## GaP (F-43m, zincblende, donor, for S)
Experimental results
defect level below the conduction band: 0.104 eV

## Ge (acceptor, 2-/3-, substitutional, for Au)
Experimental results
defect level below the conduction band: 0.056 eV

## KI (thermal ionization energy of F' centre, from thermal lifetime, for F' centre (anion vacancy with two electrons))
Experimental results
defect level below the conduction band: 0.47 eV

## Ga2O3 (β, Fe on Ga site, likely assignment, for Fe)
Experimental results
defect level below the conduction band: 0.8 eV

## GaP (donor, for Sn)
Experimental results
defect level below the conduction band: 0.065 eV

## GaAs (E5, irradiation-induced, for As vacancy-As interstitial pair)
Experimental results
defect level below the conduction band: 0.96 eV

## Si (double donor, first level, interstitial Mg, for Mg)
Experimental results
defect level below the conduction band: 0.11 eV

## Si (electron trap, n-type, Mo in-diffused, for Mo)
Experimental results
defect level below the conduction band: 0.27 eV

## Si (for BiOi pair (interstitial boron-interstitial oxygen))
Experimental results
defect level below the conduction band: 0.26 eV

## GaP (donor on P site, second bound electron, thermal emission activation energy, for O)
Experimental results
defect level below the conduction band: 0.76 eV

## Si (donor, substitutional, quenched sample, for Rh)
Experimental results
defect level below the conduction band: 0.52 eV

## Si (ion-implanted at Si-SiO2 interface, for Hg)
Experimental results
defect level below the conduction band: 0.35 eV

## Ge (second acceptor, -/2-, substitutional, for Ag)
Experimental results
defect level below the conduction band: 0.29 eV

## GaN (acceptor, approximate, for N interstitial)
Experimental results
defect level below the conduction band: 1 eV

## Si (substitutional, acceptor, mean of several studies, for Au)
Experimental results
defect level below the conduction band: 0.55 eV

## Si (acceptor, -/0 transition, {110} planar configuration, for trivacancy)
Experimental results
defect level below the conduction band: 0.46 eV